Reported measurements

- Li0.07Mn0.93Se (NaCl type, printed per metal atom, for Mn, 4.2 K): ordered moment (experimental) 4.25 μB
- CeRu2Al10 (Cmcm, YbFe2Al10 type, for Ce): ordered moment (experimental) 0.34 μB